In the laboratory, POF3 (at 785 Torr) shows a melting point of -39 °C.

According to lab measurements, MgCe (CsCl type) has a melting point of 740 °C.

In the laboratory, Zr shows a melting point of 1840 °C.

In the laboratory, Ce2O3 shows a melting point of 2180 °C.

According to lab measurements, TiSi2 (ε) has a melting point of 1540 °C.

According to lab measurements, Na3HfF7 has a melting point of 860 °C.

According to lab measurements, LiNbO3 has a melting point of 1250 °C.

In the laboratory, BeI2 shows a melting point of 510 °C.

According to lab measurements, HPF6(H2O)6 has a melting point of 31 °C.

In the laboratory, CaSc2O4 shows a melting point of 2110 °C.

According to lab measurements, Pt0.826Rh0.174 (solidus) has a melting point of 1860 °C.

According to lab measurements, CaCrO4 (converts to chromite above 1000 C) has a melting point of 1030 °C.

In the laboratory, TiCl4(POCl3) shows a melting point of 106 °C.

According to lab measurements, Li2In2GeSe6 (monoclinic, congruent) has a melting point of 722 °C.

According to lab measurements, Ag2S (α, cubic) has a melting point of 845 °C.

In the laboratory, PbO (massicot) shows a melting point of 890 °C.

In the laboratory, TcO3F shows a melting point of 18 °C.

In the laboratory, Gd (Im-3m, bcc) shows a melting point of 1310 °C.

In the laboratory, Cl2 (solid, triple point) shows a melting point of -101 °C.

In the laboratory, Tc shows a melting point of 2130 °C.

According to lab measurements, Li4SiO4 has a melting point of 1250 °C.

According to lab measurements, CeN has a melting point of 2560 °C.

In the laboratory, W0.97Re0.03 shows a melting point of 3360 °C.

According to lab measurements, TeBr4 has a melting point of 388 °C.